Reported measurements

- C (Fd-3m, diamond, mean over infrared useful range): refractive index (experimental) 2.4
- La2O3 (at 589 nm, only one index listed): refractive index (experimental) 2
- KReO4 (at 589 nm, along c): refractive index (experimental) 1.7
- TiO2 (film): refractive index (experimental) 2.4
- SiO2 (powder, mean index, filler stable to 573 C): refractive index (experimental) 1.6
- Ca3Si2O7 (at 589 nm, rankinite, middle principal value): refractive index (experimental) 1.6
- NaCl (Fm-3m, powder, at 589 nm, halite): refractive index (experimental) 1.5
- KAl7(NO3)4Cl2(OH)16(H2O)8 (at 589 nm, sveite, middle principal value): refractive index (experimental) 1.5
- B6P (R-3m, at 589 nm, in the basal plane, 300 K): refractive index (experimental) 2.8
- Fe (at 124 nm): refractive index (experimental) 0.88
- Mg3Si4O10(OH)2 (Cc, at 589 nm, talc, greatest principal value): refractive index (experimental) 1.6
- H2O (ice, average over visible wavelengths): refractive index (experimental) 1.3
- Se (n_infinity, electronic long-wavelength limit, in the basal plane): refractive index (experimental) 2.6
- GaAs (at 193 nm): refractive index (experimental) 1.4
- HIO3 (at 600 nm, α, axes in IRE convention, c = 5.5379 A, along c, 298 K): refractive index (experimental) 1.8
- InAs (F-43m, at 517 nm, zinc blende): refractive index (experimental) 4.6